Al9Mn3Si (P63/mmc, β (hP26), for Mn-Si) | lab-measured | bond length 2.49 Å
LiI (Fm-3m, rocksalt, for Li-I, 293 K) | lab-measured | bond length 3 Å
MgFe6Ge6 (P6/mmm, for Mg-Fe) | lab-measured | bond length 3.23 Å
CuCl (for Cu-Cl) | lab-measured | bond length 2.342 Å
PuO2 (mean metal-oxygen distance in coordination shell, for Pu-O) | lab-measured | bond length 2.336 Å
CuI (F-43m, sphalerite (B3), for Cu-I) | lab-measured | bond length 2.624 Å
Pr2Si2O7 (P21/c, α, shortest, Si(1)-O(4), for Si-O) | lab-measured | bond length 1.581 Å
SiO2 (cristobalite, for Si-O) | lab-measured | bond length 1.604 Å